- YCo6Ge6 (P6/mmm, YCo6Ge6 type, for Co-Co): bond length (measured) 2.537 Å
- KHCO3 (kalicine, mean of 8 K-O, for K-O): bond length (measured) 2.84 Å
- Co(BrO3)2(H2O)6 (Pa-3, for Br-O): bond length (measured) 1.653 Å
- VO2 (P21/c, monoclinic, low-temperature, short distance within V pair, for V-V): bond length (measured) 2.6191 Å
- KThP3O10 (bridging O, one of four distinct bonds, for P-O): bond length (measured) 1.55 Å
- Co85.5P14.5 (amorphous, first RDF peak, dominated by Co-Co pairs, for Co-Co): bond length (measured) 2.58 Å
- Nb3S4 (Nb3Te4 type, zigzag chains along c, for Nb-Nb): bond length (measured) 2.88 Å
- Cs2CuBr4 (powder, one of several inequivalent bonds, on Cu-X-X-Cu path along b, for Cu-Br, 280 K): bond length (measured) 2.307 Å
- Ti3SiC2 (Ti3SiC2 type, for Ti-Si): bond length (measured) 2.696 Å
- Zn (for Zn-Zn): bond length (measured) 2.66 Å
- Mn2O3 (Pbca, orthorhombically distorted bixbyite, average around Mn(1) site, for Mn-O): bond length (measured) 2.003 Å
- CaH2 (orthorhombic, for Ca-H): bond length (measured) 2.33 Å
- VOSO4 (P4/n, powder, α, for S-O): bond length (measured) 1.47 Å
- CaSO4(H2O)2 (water H1, for O-H): bond length (measured) 1 Å
- RbHSO4 (I, O22-H2 donor bond, for O-H, 296 K): bond length (measured) 1.04 Å
- FeF2 (P42/mnm, rutile, two equal bonds of MX6 octahedron, for Fe-F): bond length (measured) 1.998 Å
- La2Cu0.5Mn1.5O6 (Pnma, powder, orthorhombic perovskite, Mn(Cu)-O2 longer, mixed Mn/Cu site, for Mn-O, 298 K): bond length (measured) 2.0006 Å
- (NH4)2SbCl5 (apical bond of square pyramid, for Sb-Cl): bond length (measured) 2.36 Å
- PuO2 (for Pu-O): bond length (measured) 2.336 Å
- Ba1.14Mo8O16 (triclinic, Mo(1)-O(2), distorted clusters, for Mo-O): bond length (measured) 2.046 Å
- TiC0.667 (Fm-3m, NaCl-type, metal-metal nearest-neighbour distance, not the shorter C-Ti bond, for Ti-Ti): bond length (measured) 3.055 Å
- BaPb0.75Bi0.25O3 (I4/mcm, tetragonal perovskite, Bi/Pb-O2, four bonds, for Bi/Pb-O, in the basal plane, 300 K): bond length (measured) 2.16 Å
- Mn2GeO4 (shortest in trigonal prism site, for Mn-O): bond length (measured) 2.14 Å
- Si (bulk, for Si-Si): bond length (measured) 2.346 Å
- K2As2F8O2 (for As-F): bond length (measured) 1.74 Å
- BaTiO3 (tetragonal, short Ti-OI bond, apical oxygen, for Ti-O, 291 K): bond length (measured) 1.86 Å
- (NSF)4 (P-421c, shorter of two N-S bonds, for N-S): bond length (measured) 1.54 Å
- ICl (β, shorter of two intramolecular bonds, for I-Cl): bond length (measured) 2.35 Å
- PdS2 (PdS2 type, elongated pyrites variant, four nearest S, coplanar, for Pd-S): bond length (measured) 2.3 Å
- BaFe12O19 (hexaferrite, shortest Fe-O, trigonal bipyramidal Fe site, for Fe-O): bond length (measured) 1.886 Å
- PBr3 (intramolecular bond in molecular crystal, for P-Br): bond length (measured) 2.213 Å
- CsReCl4 (metal-metal bond in Re3Cl12 cluster, for Re-Re): bond length (measured) 2.48 Å